- PbSO4 (at 589 nm, greatest principal value, 298 K): refractive index (experimental) 1.894
- GaSb (F-43m, zincblende, 300 K): refractive index (experimental) 3.82